Reported measurements

Ba3NaIr2O9 (hexagonal perovskite) | measured | Néel temperature 50 K
ZnMnO3 (R-3, ilmenite) | measured | Néel temperature 18 K
Ba2SmRuO6 (double perovskite) | measured | Néel temperature 54 K
EuMnO3 (perovskite, onset of spin density wave order) | measured | Néel temperature 50 K
BaV10O15 (Pbca) | measured | Néel temperature 40 K
Mn0.9Cu0.1 | measured | Néel temperature 410 K
Nd2CuO4 (I4/mmm, T') | measured | Néel temperature 255 K
Fe1.03Se0.25Te0.75 (approximate, incommensurate magnetic order) | measured | Néel temperature 40 K
CeSi (Pnma, FeB type) | measured | Néel temperature 6 K
YbAs | measured | Néel temperature 0.6 K
GdRhPb (P-62m, ZrNiAl type, upper of two successive transitions) | measured | Néel temperature 17.6 K
ErFeO3 (perovskite) | measured | Néel temperature 641 K
Cr2BeO4 (Pnma) | measured | Néel temperature 28 K
DyFe2Si2 | measured | Néel temperature 3.8 K
FeF3 (R-3c, approximate) | measured | Néel temperature 365 K
KMn0.905Ni0.095F3 | measured | Néel temperature 100 K
YbMnO3 (hexagonal) | measured | Néel temperature 87 K
Dy (I) | measured | Néel temperature 174 K
SmFeO3 (distorted perovskite) | measured | Néel temperature 674 K
LaFeO3 | measured | Néel temperature 750 K
Nd (P63/mmc, α-dcph, incommensurate order; second transition below) | measured | Néel temperature 19.9 K
Fe0.32NbS2 (P6322, stripe phase) | measured | Néel temperature 34 K
CsMnBr3 (zero magnetic field) | measured | Néel temperature 8.34 K
EuRh2Si2 | measured | Néel temperature 25 K
SmFeO3 (Pnma, orthorhombic perovskite, canted, weak ferromagnetism) | measured | Néel temperature 674 K
Gd2PdGe3 (AlB2-derived hexagonal) | measured | Néel temperature 10 K
UPt3 (approximate; tiny-moment order seen by neutrons only, absent in NMR, muSR and specific heat) | measured | Néel temperature 6 K
PrBa2Cu2NbO8 (Pr sublattice, for Pr) | measured | Néel temperature 12.65 K
MnF3 (C2/c, monoclinic) | measured | Néel temperature 43 K
RuSr2GdCu2O8 (P4/mmm, powder, Ru spin order) | measured | Néel temperature 136 K
RbMnF3 (cubic) | measured | Néel temperature 83 K
Mn(NH4)2(SO4)2(H2O)6 | measured | Néel temperature 0.173 K